EuGe3 by measurement -> magnetic order antiferromagnetic
Sr2Zn2Fe12O22 (Y-type hexaferrite, screw-like or longitudinal conical, zero field) by measurement -> magnetic order ferrimagnetic
FeOCl (non-collinear) by measurement -> magnetic order antiferromagnetic
Mn2(CN)6(H2O)0.57 by measurement -> magnetic order ferrimagnetic
Fe2SiO4 by measurement -> magnetic order antiferromagnetic
FeF3 (R-3c, canted, weak ferromagnetic moment) by measurement -> magnetic order antiferromagnetic
MnSe2 (film, two-dimensional layer) by measurement -> magnetic order ferromagnetic
MnCrF5 (orthogonal sublattices) by measurement -> magnetic order antiferromagnetic
Fe3C (Pnma, cementite) by measurement -> magnetic order ferromagnetic
DyNiAl (Fe2P type) by measurement -> magnetic order ferromagnetic
La2CuO4 (Cu spins, insulating, slightly oxygen-deficient) by measurement -> magnetic order antiferromagnetic
Fe2O3 (maghemite (γ), lacunar inverse spinel) by measurement -> magnetic order ferrimagnetic
PrNi5 (nuclear spin order, hyperfine enhanced) by measurement -> magnetic order ferromagnetic
K0.8Fe1.6Se2 (245 type, ordered Fe vacancies (ThCr2Si2-type fundamental cell)) by measurement -> magnetic order antiferromagnetic
Ho (P63/mmc, hcp, screw-type structure below 20 K) by measurement -> magnetic order ferromagnetic
BiCoO3 (C-type) by measurement -> magnetic order antiferromagnetic
GdNi5 (polycrystal, hexagonal) by measurement -> magnetic order ferromagnetic
ErNi2Fe2B by measurement -> magnetic order ferrimagnetic
Tb (at low temperatures) by measurement -> magnetic order ferromagnetic
Mn(NH4)2(SO4)2(H2O)6 by measurement -> magnetic order antiferromagnetic
La0.8Ca0.2MnO3 (perovskite) by measurement -> magnetic order ferromagnetic
NiFe2Se4 by measurement -> magnetic order ferrimagnetic
CaCo2P2 (I4/mmm, ThCr2Si2 type, collapsed structure) by measurement -> magnetic order antiferromagnetic
UOSe (tetragonal) by measurement -> magnetic order antiferromagnetic